Measured properties

ZnO (P63mc, wurtzite, isothermal, Hill average, 298 K) by measurement -> bulk modulus 142.02 GPa
MgGa2O4 (Fd-3m, spinel, from measured stiffnesses, 295 K) by measurement -> bulk modulus 192 GPa
Ni (Fm-3m, fcc, 300 K) by measurement -> bulk modulus 186.8 GPa
Sb by measurement -> bulk modulus 40.4 GPa
Se70Ge30 (amorphous, glass) by measurement -> bulk modulus 11.7 GPa
Zr (P63/mmc, polycrystal, hcp, 298 K) by measurement -> bulk modulus 89.8 GPa
CuWO4 by measurement -> bulk modulus 139 GPa
NaI by measurement -> bulk modulus 15 GPa
TlCdF3 (Pm-3m, perovskite (cubic), adiabatic, 298 K) by measurement -> bulk modulus 59.93 GPa
Be (isotropic) by measurement -> bulk modulus 114 GPa
Mg2SiO4 (wadsleyite (β), adiabatic, aggregate average, 298 K) by measurement -> bulk modulus 170 GPa
Mg1.90Fe0.10SiO4 (Fd-3m, ringwoodite, adiabatic, hydrous with 0.79 wt% H2O) by measurement -> bulk modulus 176 GPa